[measured] Rb3Cd2Cl7 (incongruent): melting point = 456 °C